Experimental results

By experiment, one obtains for MnSiO3 (rhodonite) a unit cell of a = 9.758 Å, b = 10.499 Å, c = 12.205 Å.
Measurements on Ca2Na2P6O18(H2O)8 yield a unit cell of a = 8.031 Å, b = 10.296 Å, c = 7.279 Å.